composition	density (experimental) [g/cm³]
MnAl2O4 (cubic)	4.12
Ce (P63/mmc, β)	6.66
PI3	4.2
K3Cu5AlO2(AsO4)4 (dmisokolovite, monoclinic, calculated from X-ray cell)	4.26
PbO2 (tetragonal, 298 K)	9.4
Al23O27N5 (Fd-3m, polycrystal, γ-AlON, cubic spinel structure)	3.69
B4C (given as specific gravity)	2.54
SrAg (Pnma, orthorhombic)	5.13
Al2(AsO4)(OH)3(H2O)3 (bulachite, calculated from X-ray cell)	2.55
MnO (293 K)	5.5
Ca4Mg(B4O6(OH)6)(CO3)2 (C2/m, borcarite, calculated from cell)	2.79
KH2PO4 (tetragonal, specific gravity)	2.338
Mn2Fe(CN)6(H2O)8 (monoclinic, from measured lattice constants)	1.78
Cu2S (β, CaF2 type)	5.6
CuCrSnSe4 (cubic, X-ray density from lattice parameter)	6.01
Pr (β, bcc)	6.64